{"formula": "ZrSi2 (orthorhombic)", "source": "experimental", "density [g/cm³]": 4.87}